Experimental results

Task: give the experimental result for GaAs (undoped semi-insulating, approximate best laboratory level).
Answer: electron mobility 7000 cm²/(V s)

Task: give the experimental result for C (Fd-3m, diamond, lightly doped, 298 K).
Answer: electron mobility 2200 cm²/(V s)

Q: What electron mobility has been measured for ZnS (P63mc, wurtzite, 300 K)?
A: 140 cm²/(V s).

Task: give the experimental result for Si (n-type, donor density below 1e14 cm-3, 150 K).
Answer: electron mobility 6760 cm²/(V s)